Reported measurements

LaPdGe3 (I4mm, BaNiSi3 type) | measured | unit cell a = 4.508 Å, c = 9.849 Å
NaSeH (Fm-3m, NaCl type, 423 K) | measured | unit cell a = 6.3 Å
PtSn2 (Fm-3m, fluorite type) | measured | unit cell a = 6.425 Å
FeSi2 (P4/mmm, tetragonal, in equilibrium with high-Si phase) | measured | unit cell a = 2.679 Å, c = 5.12 Å
Ir1.07Mn1.07Sn0.86 (F-43m, C1_b half-Heusler, 298 K) | measured | unit cell a = 6.182 Å
Sr0.65Ba0.35TiO3 (film, out-of-plane, from (004) line, film on (001) LaAlO3, 298 K) | measured | unit cell a = 3.936 Å
TiRu (Pm-3m, B2) | measured | unit cell a = 3.07 Å
Bi24Mn2O40 (I23, powder, γ-Bi2O3-like (bcc), oxygen content 40-δ) | measured | unit cell a = 10.23 Å
TiN (face-centred cubic) | measured | unit cell a = 4.23 Å
Al0.2Si1.8N1.8O1.2 (O-SiAlON, orthorhombic) | measured | unit cell b = 8.905 Å
Au0.429Cu0.571 | measured | unit cell a = 3.835 Å
KPb(UO2)7O5(OH)7(H2O)8 (gauthierite) | measured | unit cell a = 29.844 Å, b = 14.537 Å, c = 14.041 Å
LaB6 (Pm-3m, CaB6 type) | measured | unit cell a = 4.154 Å
Si3N4 (P63/m, β) | measured | unit cell a = 7.604 Å
Bi2O3 (I23, γ, metastable phase) | measured | unit cell a = 10.268 Å
FeB (B27) | measured | unit cell b = 5.506 Å
GaAs (F-43m, zincblende) | measured | unit cell a = 5.651 Å
Ba2InSbO6 (tetragonal) | measured | unit cell a = 4.174 Å, c = 4.134 Å
InGaMgO4 (R-3m, (1,1)-type) | measured | unit cell a = 3.304 Å
Ru2Sn3 (P-4c2, tetragonal Ru2Sn3 type, 298 K) | measured | unit cell c = 9.915 Å
Zr2Al (hexagonal) | measured | unit cell a = 4.894 Å, c = 5.928 Å
MoNi3 (TiCu3 type, orthorhombic) | measured | unit cell a = 5.06 Å
MgCd (orthorhombic, ordered) | measured | unit cell a = 5.005 Å, b = 3.222 Å, c = 5.27 Å
La1.85Sr0.15CuO4 | measured | unit cell a = 3.777 Å
Tl0.6Fe2F6 (hexagonal tungsten bronze type) | measured | unit cell a = 7.35 Å, c = 7.52 Å
Mn6VSi5O18(OH) (medaite, mineral, some As substituting for V) | measured | unit cell a = 6.712 Å, b = 28.948 Å, c = 7.578 Å
In0.1Rh4Sb12 (polycrystal, cubic) | measured | unit cell a = 9.238 Å
CsH2AsO4 (at the phase transition temperature, 143 K) | measured | unit cell a = 7.97 Å, c = 7.833 Å
Zn2GeO4 (R-3, H1_3 type) | measured | unit cell a = 14.22 Å, c = 9.48 Å
UO3 (Pm-3m, δ) | measured | unit cell a = 4.146 Å
MnS (Fm-3m, NaCl type) | measured | unit cell a = 5.18 Å
U2Ga3 (U2Ga3 type) | measured | unit cell a = 7.583 Å, b = 9.398 Å, c = 9.382 Å